Measured properties

compound & method & formation enthalpy [kcal/mol] \\
\hline
Ag2MoO4 (298 K) & experiment & -200.5 \\
Ni3P (298 K) & experiment & -47.83 \\
ScAs (Fm-3m, NaCl structure) & experiment & -65.2 \\
TeO2 (298 K) & experiment & -77.69 \\
LiBr (Fm-3m, NaCl structure, 298 K) & experiment & -83.7 \\
BiBr3 & experiment & -71 \\
(NH4)2S2O5 & experiment & -302.1 \\
TiB2 & experiment & -71.4 \\
AgCl (291 K) & experiment & -30.3 \\
Sm2(SO4)3 (298 K) & experiment & -931.9 \\
H2MoO4(H2O) (yellow form, 298 K) & experiment & -331.4 \\
Ni3Ti (hexagonal, 298 K) & experiment & -33.5 \\
CaCl2(CaO)2 (298 K) & experiment & -505 \\
Na2SiO3 (298 K) & experiment & -360 \\
PbS (Fm-3m, NaCl type, 298 K) & experiment & -23.5 \\
NiAs (298 K) & experiment & -17.2 \\